{"formula": "SiO2 (amorphous, fused silica, 293 K)", "source": "measured", "Abbe number": 67.8}
{"formula": "CaF2 (fluorite)", "source": "measured", "Abbe number": 94}
{"formula": "CaCO3 (R-3c, calcite, along c)", "source": "measured", "Abbe number": 79.1}
{"formula": "SiO2 (amorphous)", "source": "measured", "Abbe number": 67.6}
{"formula": "KI", "source": "measured", "Abbe number": 23.4}
{"formula": "LiF (Fm-3m, rocksalt)", "source": "measured", "Abbe number": 97.283}
{"formula": "Y2O3 (ceramic)", "source": "measured", "Abbe number": 36}
{"formula": "ZnS (infrared Abbe number (n4-1)/(n4-n10), from indices at 4 and 10 um, not visible)", "source": "measured", "Abbe number": 24.3}